## CdS (slow component of two-section profile, S-rich, [In] 2.5e17 to 2.5e18 cm-3, for In, 1083 K)
Lab-measured results
diffusion coefficient: 3.4e-11 cm²/s

## AgSbS2 (polycrystal, for Sb, 673 K)
Lab-measured results
diffusion coefficient: 3e-11 cm²/s

## La0.8Sr0.2MnO3 (ceramic, tracer, bulk lattice component, for O, 973 K)
Lab-measured results
diffusion coefficient: 3.1e-16 cm²/s

## La2Ni0.9Co0.1O4 (K2NiF4 type, tracer diffusion, 0.2 bar O2, oxygen-excess, for O, 973 K)
Lab-measured results
diffusion coefficient: 2e-08 cm²/s

## Pd0.448Au0.283Ag0.271 (ternary interdiffusion coefficient, direct term, Ag as dependent component, for Au, 898 K)
Lab-measured results
diffusion coefficient: 2.78e-13 cm²/s

## Fe (Fm-3m, γ, at 0.15 wt% C, for C, 1273 K)
Lab-measured results
diffusion coefficient: 2.5e-07 cm²/s

## Fe0.96Zn0.04 (Im-3m, α, chemical interdiffusion coefficient, for Zn, 873 K)
Lab-measured results
diffusion coefficient: 5.1e-15 cm²/s

## Zr (P63/mmc, α, for Cd, 1112.15 K)
Lab-measured results
diffusion coefficient: 5.4e-12 cm²/s